Reported measurements

Experiments find that VC (X-ray (theoretical) density) has a density of 5.8 g/cm³.

Experiments find that Ca6(Al12Si18O60)(H2O)36 (cowlesite, natural, Goble, Oregon) has a density of 2.1 g/cm³.

Experiment gives Zr2SnC (211 MAX phase, theoretical density from lattice parameters) a density of 7.2 g/cm³.

Experiment gives Lu (293 K) a density of 9.8 g/cm³.

Experiment gives Ca4Na2Al4(PO4)4O2F6(H2O)5 (P21/m, morinite) a density of 3 g/cm³.

Experiment gives Ta2AlC (P63/mmc, theoretical density from lattice parameters) a density of 12 g/cm³.

Experiment gives Nd2PbSe4 (α, cubic, experimental density) a density of 7.6 g/cm³.

Experiment gives CuCl (F-43m, nantokite, synthetic) a density of 4.1 g/cm³.

Experiment gives Cu(N3)2 (293 K) a density of 2.6 g/cm³.

Experiment gives TlGaGeS4 (orthorhombic, calculated from X-ray cell) a density of 4.6 g/cm³.

Experiment gives GdCo2 a density of 9.6 g/cm³.

Experiments find that Pa (bct) has a density of 15 g/cm³.

Experiment gives MnO (Fm-3m, rock salt, 280 K) a density of 5.4 g/cm³.

Experiment gives LaAl3 a density of 4.1 g/cm³.

Experiment gives Ba(BrO3)2(H2O) (C2/c, monoclinic) a density of 4 g/cm³.

Experiment gives LiAlFPO4 (amblygonite) a density of 3 g/cm³.

Experiments find that Pb3Sb8S15 (fuloppite, given as specific gravity) has a density of 5.2 g/cm³.

Experiments find that Li5GeP3 (CaF2 type) has a density of 2.2 g/cm³.

Experiment gives FeO(OH) (Pnma, goethite, from specific gravity) a density of 4.3 g/cm³.

Experiments find that Co (hexagonal, 293 K) has a density of 8.8 g/cm³.

Experiment gives Au3Sb4Y3 (I-43d, directly measured density) a density of 9.3 g/cm³.

Experiment gives (NH4)2Mg(SO4)2(H2O)6 (P21/c, boussingaultite) a density of 1.7 g/cm³.

Experiment gives CuTb3GeSe7 (hexagonal, calculated from X-ray cell) a density of 7 g/cm³.

Experiment gives Tm a density of 9.3 g/cm³.